Experiment gives Fe (Fm-3m, polycrystal, γ, for Ni) an activation energy of diffusion of 67 kcal/mol.
Experiment gives Co0.79Fe0.21 (for Co) an activation energy of diffusion of 65 kcal/mol.
Experiments find that Al (Fm-3m, fcc, concentrated alloy, 4.4-15.1 at.% Zn, for Zn) has an activation energy of diffusion of 25.8 kcal/mol.
Experiments find that KMg3AlSi3O10(OH)2 (phlogopite, for Ar, 823 to 1353 K) has an activation energy of diffusion of 57.9 kcal/mol.
Experiment gives Zn0.997Cu0.003 (for Zn, in the basal plane) an activation energy of diffusion of 26 kcal/mol.
Experiments find that Cr (chemical diffusion, 2 at.% Nb, for Nb, 1373 to 1897 K) has an activation energy of diffusion of 97.9 kcal/mol.
Experiments find that Al2O3 (sapphire, anhydrous, gas exchange, for O) has an activation energy of diffusion of 146.8 kcal/mol.
Experiment gives Ti (polycrystal, β, low-energy term of two-exponential fit, for Sn, 1223 to 1873 K) an activation energy of diffusion of 31.6 kcal/mol.
Experiments find that Fe (polycrystal, α, for Cr, 1073 to 1153 K) has an activation energy of diffusion of 59.9 kcal/mol.
Experiment gives Ag0.502Mg0.498 (Pm-3m, B2, for Ag, 773 to 973 K) an activation energy of diffusion of 40.6 kcal/mol.
Experiment gives Er (for Er, along c, 1475 to 1684 K) an activation energy of diffusion of 72.05 kcal/mol.
Experiment gives Nb0.31Ti0.69 (polycrystal, for Nb, 1323 to 2073 K) an activation energy of diffusion of 50 kcal/mol.
Experiments find that Sb (for Sb, along c, 773 to 903 K) has an activation energy of diffusion of 48 kcal/mol.
Experiments find that Nb0.75Ta0.25 (chemical interdiffusion, for Nb, 2273 to 2653 K) has an activation energy of diffusion of 82 kcal/mol.
Experiments find that Ti (polycrystal, β, high-activation-energy term of two-exponential fit, for Fe, 1193 to 1923 K) has an activation energy of diffusion of 60.7 kcal/mol.
Experiment gives Nb0.9Ta0.1 (chemical interdiffusion, for Nb, 2273 to 2653 K) an activation energy of diffusion of 82 kcal/mol.
Experiment gives MgAl2O4 (spinel, anhydrous, gas exchange, for O) an activation energy of diffusion of 105 kcal/mol.
Experiments find that Zr (Im-3m, polycrystal, β, second of two Arrhenius terms listed, for Ce, 1153 to 1873 K) has an activation energy of diffusion of 74.1 kcal/mol.
Experiment gives ZrC (for C, 2273 to 3133 K) an activation energy of diffusion of 78.7 kcal/mol.
Experiments find that CaAl2Si7O18(H2O)6 (heulandite, molecular water in zeolite pores, for H2O) has an activation energy of diffusion of 11 kcal/mol.
Experiments find that Al (Fm-3m, fcc, 4.4-15.1 at% Zn, for Zn) has an activation energy of diffusion of 25.8 kcal/mol.
Experiment gives Au (for Ag, 903 to 1283 K) an activation energy of diffusion of 40.2 kcal/mol.
Experiments find that Fe0.8993Si0.1007 (for Si) has an activation energy of diffusion of 50.55 kcal/mol.
Experiment gives Ni (Fm-3m, fcc, 0-1.5 at.% W, for W, 1423 to 1523 K) an activation energy of diffusion of 76.8 kcal/mol.